| composition | standard entropy [J/(mol K)], experimental |
|---|---|
| V2O3 (298 K) | 98 |
| Fe (α, 298 K) | 27 |
| Na2CrO4 (orthorhombic, 298 K) | 177 |
| FeS2 (Pa-3, pyrite, 298 K) | 53 |
| NbB2 (298 K) | 39 |
| Fe0.95O (298 K) | 59 |
| In (tetragonal) | 58 |
| Hg2F2 (I4/mmm, 298.15 K) | 161 |
| HfC (298 K) | 40 |
| CaHPO4 (298 K) | 117 |
| SiC (alpha, 298 K) | 16 |
| PbSe (second-law value extrapolated from high temperature, 298.15 K) | 107 |